Laboratory data

As measured, Ce (298 K) is found to have a resistivity of 74.4 μΩ cm.
As measured, Fe (273 K) is found to have a resistivity of 8.6 μΩ cm.
MoSi2 (film, metal on poly-Si reaction, annealed at ≤1000 C) was studied experimentally, and its resistivity equals 90 μΩ cm.
Rh (ideal, residual resistivity subtracted, 273 K) was studied experimentally, and its resistivity equals 4.36 μΩ cm.
Cs was studied experimentally, and its resistivity equals 20.4 μΩ cm.
Fe (Im-3m, bcc, 293 K) was studied experimentally, and its resistivity equals 9.71 μΩ cm.
As measured, Sn (273 K) is found to have a resistivity of 10.1 μΩ cm.
As measured, TiN0.97 (300 K) is found to have a resistivity of 40 μΩ cm.
CrO2 (P42/mnm, rutile, conductivity, approximate, 298 K) was studied experimentally, and its resistivity equals 330 μΩ cm.
As measured, LaN is found to have a resistivity of 31.6 μΩ cm.
Yb (Fm-3m, fcc, 295 K) was studied experimentally, and its resistivity equals 26.3 μΩ cm.
As measured, Zr (P63/mmc, hcp, 293 K) is found to have a resistivity of 40 μΩ cm.